- Ca2Si (298 K): band gap (lab-measured) 0.9 eV
- GaN (P63mc, wurtzite, direct): band gap (lab-measured) 3.49 eV